Reported measurements

[experimental] CaMgSi2O6 (diopside, Hill average from single-crystal elastic constants, 298 K): shear modulus = 67.09 GPa